Measurements on Cu0.53Ni0.47 (nominal 55Cu-45Ni by weight, 300 K) yield a resistivity of 48 μΩ cm.

By experiment, one obtains for Sb (291 K) a resistivity of 43 μΩ cm.

Measurements on Cu0.989Ni0.011 (99 wt% Cu, 350 K) yield a resistivity of 3.3 μΩ cm.

Measurements on Al (350 K) yield a resistivity of 3.3 μΩ cm.

Measurements on In (conductivity, 273 K) yield a resistivity of 8.4 μΩ cm.

Measurements on Fe (273.2 K) yield a resistivity of 8.6 μΩ cm.

By experiment, one obtains for Au (conductivity, approximate, 293 K) a resistivity of 2.2 μΩ cm.

By experiment, one obtains for Cu0.6261Pd0.3739 (273 K) a resistivity of 28 μΩ cm.